composition, source, static permittivity
"Ba4Nd8.33HoTi18O54 (ceramic, at 4.7 GHz)", measured, 79.3
"Ca5Ta2Ti0.6Hf0.4O12 (ceramic, at microwave frequency)", measured, 34
"Al2O3 (ceramic, 99.5% alumina, microwave frequency)", measured, 9.6
"CdS (constant stress (unclamped), along c)", measured, 10.33
"BaTiO3 (tetragonal 4mm, clamped, in the basal plane)", measured, 2300
"Sr3Ce2Ti6O19 (ceramic, microwave frequency)", measured, 123
HfO2 (approximate value), measured, 30
"MgAl2O4 (Fd-3m, ceramic, spinel, at 1 MHz, 298 K)", measured, 7.5